Laboratory data

By experiment, one obtains for HoRu4B4 (I41/acd, polycrystal, LuRu4B4 type, approximate; ac susceptibility and specific heat show two transitions, at 2.6 K and 2.3 K) a Curie temperature of 2.5 K.

By experiment, one obtains for Fe a Curie temperature of 1040 K.

Measurements on Pr3Tl (Pm-3m, polycrystal, Cu3Au type) yield a Curie temperature of 11.6 K.

By experiment, one obtains for Pr0.7Ca0.3CoO3 (Pnma, orthorhombic perovskite) a Curie temperature of 50 K.

Measurements on DyCu4Ag (F-43m, polycrystal, AuBe5 type) yield a Curie temperature of 25 K.

By experiment, one obtains for BaCo2Fe16O27 (P63/mmc, W-type hexaferrite) a Curie temperature of 763 K.

Measurements on La0.7Ca0.3MnO3 (film, epitaxial film on BaTiO3, before substrate compression) yield a Curie temperature of 240 K.

Measurements on MnNiSi (powder, orthorhombic Co2P type) yield a Curie temperature of 622 K.